- Ge: heat of fusion (lab-measured) 37.45 kJ/mol
- SrF2 (at the melting point, 1750 K): heat of fusion (lab-measured) 29.673 kJ/mol
- C: heat of fusion (lab-measured) 117 kJ/mol
- K: heat of fusion (lab-measured) 2.351 kJ/mol